Measured properties

Experiment gives Fe3C (orthorhombic) a Curie temperature of 215 °C.

Experiments find that MnBi has a Curie temperature of 360 °C.